Experimental results

| compound | refractive index, experimental |
|---|---|
| KH2PO4 (at 587.6 nm, along c, 293 K) | 1.4711 |
| VSi2 (P6222, at 12398 nm, C40, along c) | 8.787 |
| Mn9(OH)9(H2O)2(AsO3)(AsO4)2 (at 589 nm, synadelphite, greatest principal value) | 1.761 |
| BaAl12O19 (at 589 nm, in the basal plane) | 1.702 |
| BaWO4 (at 589 nm, tetragonal, along c, 298 K) | 1.8405 |
| NH4ClO4 (Pnma, at 589 nm, orthorhombic, H0_2, least principal value) | 1.4824 |
| KBr (at 643.847 nm, 295.15 K) | 1.5559 |
| PbTe (film, infrared, transparent range 3.4-30 um) | 5.5 |
| CaP4O11 (at 589 nm, middle principal value) | 1.497 |
| Na6P2Mo5O23(H2O)14 (at 589 nm, least principal value) | 1.5962 |
| Na2CaFe5Al2Si6O22(OH)2 (at 589 nm, mboziite, monoclinic amphibole, natural mineral, least principal value) | 1.705 |
| Na2ZrSi6O12(OH)6 (Pbcn, at 589 nm, hydroterskite, natural crystal, Zr site partly Ti, Fe, Nb; Na-deficient, middle principal value) | 1.567 |
| NaAlSi3O8 (at 589 nm, albite, mean of principal indices) | 1.53 |
| Na4P2O7(H2O)10 (at 535 nm, least principal value) | 1.4526 |
| ZrO2 (film, evaporated film, representative value) | 2.1 |
| Ni (at 603 nm) | 1.98 |